In the laboratory, HgS (F-43m, β (metacinnabar, sphalerite)) shows an elastic constant C44 of 26.4 GPa.

In the laboratory, Cr (bcc) shows an elastic constant C44 of 101 GPa.

According to lab measurements, SiC (F-43m, β (zincblende)) has an elastic constant C44 of 252 GPa.

In the laboratory, Al2SiO5 (andalusite) shows an elastic constant C44 of 99.5 GPa.

According to lab measurements, CaCO3 (aragonite) has an elastic constant C44 of 41 GPa.

According to lab measurements, Re (hexagonal, 298 K) has an elastic constant C44 of 162.5 GPa.

In the laboratory, Nb (Im-3m, bcc, adiabatic, 300 K) shows an elastic constant C44 of 28.73 GPa.

In the laboratory, BaSO4 (barite, 308 K) shows an elastic constant C44 of 12.18 GPa.

According to lab measurements, Ca3Cr2Si3O12 (Ia-3d, uvarovite, garnet, 298 K) has an elastic constant C44 of 84 GPa.

According to lab measurements, Pb0.939Tl0.061 (296 K) has an elastic constant C44 of 14.4 GPa.

According to lab measurements, Si (Fd-3m, diamond, 888 K) has an elastic constant C44 of 75.3 GPa.

In the laboratory, Mo3Si (fitted to indentation moduli, uncertainty 15 GPa) shows an elastic constant C44 of 130 GPa.

In the laboratory, Ta0.957W0.043 (Im-3m, bcc, 300 K) shows an elastic constant C44 of 82.9 GPa.

According to lab measurements, Zn (hexagonal, 450 K) has an elastic constant C44 of 34.17 GPa.

In the laboratory, Al (adiabatic, 293 K) shows an elastic constant C44 of 28.32 GPa.

According to lab measurements, H2O (ice, 200 K) has an elastic constant C44 of 3 GPa.